| formula | diffusion prefactor D0 [cm²/s], measured |
|---|---|
| Si (amorphous, film, a-Si:H, 12 at.% H, p-type, 1e-3 B2H6/SiH4 in gas, corrected to 1000 A diffusion distance, for H) | 0.9 |